Q: What static permittivity has been measured for Al2O3 (ceramic, 99.5% pure, at 1 MHz, 298 K)?
A: 10.5.

Q: What static permittivity has been measured for BN (amorphous, film, at 10 MHz, 80 nm thick, 300 K)?
A: 5.9.

Q: What static permittivity has been measured for NaCl (halite)?
A: 6.

Task: give the experimental result for SiO2 (amorphous, at 2 GHz).
Answer: static permittivity 3.8

Q: What static permittivity has been measured for Bi1.5ZnNb1.5O7 (film, pyrochlore, deposited at room temperature, partially nanocrystalline, approximate)?
A: 51.

Task: give the experimental result for Ta2O5 (film, orthorhombic, polycrystalline film annealed at 650 C, small-signal ac).
Answer: static permittivity 45.6

Q: What static permittivity has been measured for ZnO (film, c-axis oriented film on glass or sapphire)?
A: 8.5.

Q: What static permittivity has been measured for Si (Fd-3m, diamond, at 7500 MHz, 300 K)?
A: 11.9.

Task: give the experimental result for Pb0.5Ca0.5Fe0.25Nb0.25Ti0.5O3 (ceramic, at 2.3 GHz).
Answer: static permittivity 232.1

Task: give the experimental result for HfO2 (film, reactively sputtered, 100-200 nm thick).
Answer: static permittivity 24.5

Q: What static permittivity has been measured for Ba0.35Pb0.65ZrO3 (ceramic, approximate, maximum versus composition at room temperature, 298 K)?
A: 6000.

Q: What static permittivity has been measured for H2O (ice)?
A: 86.

Task: give the experimental result for MgTiO3 (ceramic, at 5 GHz).
Answer: static permittivity 17

Task: give the experimental result for PbTiO3 (perovskite, 298 K).
Answer: static permittivity 150

Q: What static permittivity has been measured for NH4H2PO4 (unclamped, along c)?
A: 15.4.

Task: give the experimental result for SiO2 (quartz, X-cut, approximate, along a, 298 K).
Answer: static permittivity 4.5

Q: What static permittivity has been measured for CdGa2Se4 (along c)?
A: 8.2.

Task: give the experimental result for Na0.47Bi0.47Ba0.06TiO3 (film, approximate, 100 Hz-1 MHz, porous film grown at 730 C on Pt/TiO2/SiO2/Si, 298 K).
Answer: static permittivity 700

Q: What static permittivity has been measured for Al2O3 (film, grown by atomic layer deposition)?
A: 8.

Task: give the experimental result for K0.5Na0.5NbO3 (ceramic, orthorhombic perovskite, at 1 kHz, 92% dense, 298 K).
Answer: static permittivity 400

Task: give the experimental result for SrO (298 K).
Answer: static permittivity 14.6

Q: What static permittivity has been measured for La0.6Y1.4O3 (film, hexagonal)?
A: 26.

Q: What static permittivity has been measured for S (sublimed sulfur, at 1 MHz, 298 K)?
A: 3.69.

Q: What static permittivity has been measured for TiO2 (ceramic, 293 K)?
A: 90.